Reported measurements

- MgAl2O4 (Fd-3m, at 589 nm, spinel, natural gem spinel): refractive index (lab-measured) 1.7